## Dy (polycrystal, 273.2 K)
Experimental results
resistivity: 89 μΩ cm